Experimental results

formula & method & Knoop hardness [GPa] \\
\hline
HfO2 & experiment & 9.9 \\